Reported measurements

| formula | unit cell, lab-measured |
|---|---|
| RbV3P4O17.14 (P42/mnm) | a = 13.651 Å, c = 7.289 Å |
| Ni4Mo (I4/mmm, A6, disordered, face-centred tetragonal cell) | a = 3.61 Å, c = 3.58 Å |
| Ca2Mn2Fe2(PO4)4(OH)2(H2O)8 (wilhelmvierlingite) | a = 14.8 Å, b = 18.5 Å, c = 7.31 Å |
| Th3CH4 (monoclinic) | a = 6.5 Å, b = 3.8 Å, c = 10.91 Å |